composition & method & Curie temperature [K] \\
\hline
CuAg0.25Cr2Te4 & experiment & 330 \\
Ba2Co2Fe12O22 (Y-type hexaferrite) & experiment & 613 \\
CuFe2O4 (quenched) & experiment & 718 \\
Ni94.3Co0.5Cr4.05 (polycrystal) & experiment & 430 \\
U2N2Sb (tetragonal) & experiment & 166 \\
GdCo4B (P6/mmm, CeCo4B type) & experiment & 505 \\
TbRh4B4 & experiment & 7.1 \\
GdGa (Cmcm, CrB type) & experiment & 183 \\
NdIr2 (Laves phase) & experiment & 12 \\
CdCr2Se4 & experiment & 131 \\
Co0.08Pd0.92 & experiment & 275 \\
Nd3Co6Ni7B2 & experiment & 308 \\
EuNiSi3 (I4/mmm, polycrystal, ThCr2Si2 type, transition from antiferromagnetic to ferromagnetic state) & experiment & 35 \\
LaCoO3 (film, perovskite, pseudocubic, epitaxial film, tensile-strained on SrTiO3/Si(100)) & experiment & 85 \\
NdFeSi (P4/nmm, PbFCl type) & experiment & 25 \\
La0.6667Ca0.3333MnO3 & experiment & 267 \\
GaV0.15Ta4.85Se9 (powder, in 100 G field) & experiment & 11 \\
Ge0.9905Mn0.0095Te (polycrystal, 1.2e+21 carriers per cm³, rhombohedrally distorted NaCl) & experiment & 2.3 \\
Fe77W8B15 (amorphous) & experiment & 339 \\
La0.6Bi0.4Mn0.6Co0.4O3 (Pnma, polycrystal, orthorhombic perovskite, approximate, glassy ferromagnet) & experiment & 181 \\
Fe80P13C7 (amorphous, melt-quenched metallic glass) & experiment & 586 \\
Ba5Ti3Zn2Fe12O31 & experiment & 310 \\
GdFe10.5V1.5 (I4/mmm, ThMn12 type) & experiment & 635 \\
SmRh2 & experiment & 22 \\
Fe4N & experiment & 761 \\
Pd0.97Fe0.03 & experiment & 114 \\
Fe0.295V0.705 (quenched from high temperature, disordered) & experiment & 24 \\
Gd2Co7B3 (P6/mmm) & experiment & 357 \\
La0.81Sr0.19Mn0.975Ga0.025O3 (ceramic, rhombohedral, as-sintered, oxygen excess (O3+γ)) & experiment & 242 \\
BiMnO3 (perovskite) & experiment & 105 \\
CuFe2O4 (ferrimagnetic) & experiment & 728 \\
Fe0.5Ni0.5 (nominal 50%Fe-50%Ni) & experiment & 753 \\